Experimental results

Experiments find that Mg3Al2Si3O12 (Ia-3d, garnet, from high-pressure experiments) has a pressure derivative of the bulk modulus of 4.5.
Experiment gives Be2SiO4 (R-3, phenakite, uncertainty of ±4) a pressure derivative of the bulk modulus of 2.